{"formula": "Zr2Si (incongruent (peritectic))", "source": "lab-measured", "melting point [°C]": 1925}